formula & method & unit cell \\
\hline
CeFe2Al8 (CeFe2Al8 type) & experiment & a = 12.51 Å, b = 14.48 Å, c = 4.07 Å \\
U (α, 298 K) & experiment & a = 2.854 Å, b = 5.87 Å, c = 4.955 Å \\
Nb3In (Pm-3n, A15) & experiment & a = 5.3 Å \\
AlY2 (Co2Si type) & experiment & a = 6.59 Å, b = 5.12 Å, c = 9.3 Å \\
KPbO2 (R-3m, α-NaFeO2 type, high-temperature phase, stable above 640 C) & experiment & a = 3.358 Å, c = 18.56 Å \\
Mn2SiSe4 (orthorhombic) & experiment & b = 7.778 Å \\
NaAlSi2O6 (jadeite, 300 K) & experiment & a = 9.42 Å, b = 8.56 Å, c = 5.22 Å \\
Li2BNH6 (R-3, rhombohedral, hexagonal axes, 298 K) & experiment & a = 14.48 Å, c = 9.245 Å \\
RbFeBP2O8(OH) (monoclinic) & experiment & a = 9.358 Å, b = 8.339 Å, c = 9.566 Å \\
Li8Pb3 (rhombohedral, hexagonal axes) & experiment & a = 4.757 Å, c = 32.05 Å \\
PuO2 (Fm-3m, CaF2 type (C1)) & experiment & a = 5.39 Å \\
Li2FeSiO4 (P2_1/n) & experiment & b = 10.657 Å \\
Hf45Rh55 (CsCl type, tetragonally distorted) & experiment & a = 3.12 Å, c = 3.41 Å \\
LiCaBO3 (powder) & experiment & a = 13.227 Å, b = 6.168 Å, c = 6.062 Å \\
Cu2CdSiSe4 (α, orthorhombic) & experiment & b = 6.824 Å \\
CoBr2 (R-3m, CdCl2 type, 706 K) & experiment & a = 3.76 Å, c = 18.73 Å \\